Measured properties

When ZnTe (cubic) is measured, the elastic constant C12 is 41 GPa.
Researchers measured ZnO (P63mc, wurtzite, 298 K) and found that its elastic constant C12 is 118 GPa.